Experimental results

- BeSO4 (α, 298.15 K): heat capacity (measured) 85.697 J/(mol K)